Laboratory data

When XeF6 (solid, 298 K) is measured, the formation enthalpy is -361.1 kJ/mol.

Researchers measured CeSi2 (298 K) and found that its formation enthalpy is -218 kJ/mol.

When TiO2 is measured, the formation enthalpy is -954 kJ/mol.

When CsHS (298 K) is measured, the formation enthalpy is -263 kJ/mol.

When UBr2Cl2 (298.15 K) is measured, the formation enthalpy is -907.9 kJ/mol.

Researchers measured UO3 (298 K) and found that its formation enthalpy is -1221 kJ/mol.

Researchers measured CrCl3(H2O)6 ([Cr(H2O)4Cl2]Cl.2H2O, 298 K) and found that its formation enthalpy is -2430 kJ/mol.

Researchers measured AgNO3 (298 K) and found that its formation enthalpy is -124.3 kJ/mol.